Measured properties

Ca2Al2O5(H2O)8 (at 589 nm, C2AH8, in the basal plane) | lab-measured | refractive index 1.52
KSCN (Pbcm, at 589 nm, F5_9, orthorhombic, middle principal value) | lab-measured | refractive index 1.66
SiO2 (at 589 nm, β-cristobalite (low-temperature, tetragonal), along c) | lab-measured | refractive index 1.484
CaMg(CO3)2 (R-3, at 589 nm, dolomite, along c) | lab-measured | refractive index 1.502
SnSe (extrapolated to infinite wavelength) | lab-measured | refractive index 3.595
Ca3Fe2Si3O12 (at 589 nm, andradite, natural mineral) | lab-measured | refractive index 1.89
SiO2 (at 589 nm, quartz (citrine), along c) | lab-measured | refractive index 1.553
Al2(OH)2Si4O10 (P-1, at 589 nm, pyrophyllite 1Tc, least principal value) | lab-measured | refractive index 1.553
Al2O3 (at 690.72 nm, along c, 297 K) | lab-measured | refractive index 1.7555
Fe (at 800 nm) | lab-measured | refractive index 3
Ca5(PO4)3OH (at 589 nm, apatite, monoclinic crystals, presumably mean of beta and gamma, in the basal plane) | lab-measured | refractive index 1.65
Ge (at 3000 nm, 293 K) | lab-measured | refractive index 4.05
PbO (at 590 nm) | lab-measured | refractive index 2.51
NaFePO4 (at 589 nm, greatest principal value) | lab-measured | refractive index 1.698
RbIn(SO4)2(H2O)3 (at 589 nm, middle principal value) | lab-measured | refractive index 1.543
CdS (P63mc, at 10600 nm, wurtzite, in the basal plane) | lab-measured | refractive index 2.226
CaTh(PO4)2(H2O) (P6222, at 589 nm, brockite, natural mineral, minor rare earths and carbonate, in the basal plane) | lab-measured | refractive index 1.68
LiF (extrapolated to infinite wavelength) | lab-measured | refractive index 1.386
TiO2 (Pbca, at 589 nm, brookite, single value listed) | lab-measured | refractive index 2.64
Zn2SiO4 (at 589 nm, willemite, least principal value) | lab-measured | refractive index 1.691
Mn2GeO4 (Pbam, high-pressure form, orthorhombic, mean index) | lab-measured | refractive index 2.04
HBO2 (P21/c, at 589 nm, monoclinic, HBO2-II, middle principal value) | lab-measured | refractive index 1.57
Ca2P2O7 (at 589 nm, α (high-temperature form), orthorhombic, least principal value) | lab-measured | refractive index 1.584
BaFe2TiSi2O9 (P21/m, at 589 nm, bafertisite, greatest principal value) | lab-measured | refractive index 1.86
CdS (at 633 nm, along [100]) | lab-measured | refractive index 2.44
NH4H2PO4 (I-42d, at 589 nm, H2_2 tetragonal, along c) | lab-measured | refractive index 1.4792
Fe3Al2Si3O12 (at 589 nm, almandine, natural mineral) | lab-measured | refractive index 1.83
Mg5Al5Si6O21(OH)7 (at 589 nm, pumpellyite, greatest principal value) | lab-measured | refractive index 1.699
CaMg(SiO3)2 (at 589 nm, diopside, natural gem material, some Fe replacing Mg, least principal value) | lab-measured | refractive index 1.67
TiO2 (P42/mnm, at 1000 nm, rutile) | lab-measured | refractive index 2.6
RbH2AsO4 (at 589 nm, along c) | lab-measured | refractive index 1.5232
Al2O3 (R-3c, at 589 nm, corundum, natural blue sapphire, Jiangsu, in the basal plane) | lab-measured | refractive index 1.772